Experiments find that PbMn3O6(OH)2 (cesarolite, natural mineral, from specific gravity) has a density of 5.29 g/cm³.
Experiments find that LiNO3 (rhombohedral) has a density of 2.33 g/cm³.
Experiment gives FeTiO3 a density of 4.72 g/cm³.
Experiments find that NH4Br (solid, cubic, 320 K) has a density of 2.4256 g/cm³.